Laboratory data

Experiments find that Cu0.9025Zn0.0975 (293 K) has a resistivity of 3.81 μΩ cm.
Experiment gives Fe (pure, 293 K) a resistivity of 9.6 μΩ cm.
Experiments find that CoSi2 (film, thin epitaxial film on (111)Si) has a resistivity of 15 μΩ cm.
Experiment gives Cr (bulk metal, 293 K) a resistivity of 12.6 μΩ cm.
Experiments find that Fe (high purity, 0.05% impurity) has a resistivity of 10 μΩ cm.
Experiment gives Co (hcp, 293 K) a resistivity of 5.8 μΩ cm.
Experiment gives UMn2 (Fd-3m, MgCu2 type, 300 K) a resistivity of 85 μΩ cm.
Experiments find that Al (273 K) has a resistivity of 2.56 μΩ cm.
Experiment gives Nb (residual resistivity subtracted, 295 K) a resistivity of 14.5 μΩ cm.
Experiments find that Cu0.354Au0.646 (400 K) has a resistivity of 13.77 μΩ cm.
Experiments find that Ni0.889Cr0.111 (solid solution, 10 wt% Cr) has a resistivity of 69 μΩ cm.
Experiment gives TiSe2 (P-3m1, 1e+20 carriers per cm³, C6 (CdI2 type), p-type, semimetal, along c, 298 K) a resistivity of 3000 μΩ cm.
Experiment gives Tl a resistivity of 19.1 μΩ cm.
Experiments find that NiSi2 (film, metal layer sintered on polysilicon, 300 K) has a resistivity of 50 μΩ cm.
Experiments find that Ba (350 K) has a resistivity of 42.4 μΩ cm.
Experiment gives Ni (film, electrodeposited from sulfate solution, 293 K) a resistivity of 8.4 μΩ cm.
Experiment gives Fe0.512Ni0.488 (nominal 50 wt% Ni, annealed) a resistivity of 48 μΩ cm.
Experiments find that USnAu (P63/mmc, CaIn2 type, 300 K) has a resistivity of 610 μΩ cm.
Experiment gives Cu a resistivity of 1.718 μΩ cm.
Experiments find that Fe0.513Co0.487 has a resistivity of 7 μΩ cm.
Experiment gives Ni (annealed, 293 K) a resistivity of 7.24 μΩ cm.
Experiment gives Hg (solid, solid at melting point, in the basal plane, 234.2 K) a resistivity of 24.3 μΩ cm.
Experiments find that Mg (printed as electrical conductivity, 293 K) has a resistivity of 4.29 μΩ cm.
Experiment gives Cu0.938Pd0.062 (solid solution) a resistivity of 7.08 μΩ cm.
Experiment gives VSi2 a resistivity of 67 μΩ cm.
Experiment gives La a resistivity of 61.3 μΩ cm.
Experiment gives Ni (Fm-3m, film, fcc, electrodeposited, Watts bath pH 3.0 at 30 C, columnar grains) a resistivity of 7.83 μΩ cm.
Experiment gives MoSi2 (film, cosputtered alloy, sintered at 1000 C) a resistivity of 100 μΩ cm.
Experiments find that Rb2Pt(CN)4(FHF)0.4 (conductivity, parallel to Pt chains) has a resistivity of 435 μΩ cm.
Experiment gives Cu0.8926Ni0.1074 (293 K) a resistivity of 13.89 μΩ cm.
Experiments find that Al (electrical conductor grade) has a resistivity of 2.79 μΩ cm.
Experiment gives Sc5Si3 (293 K) a resistivity of 143 μΩ cm.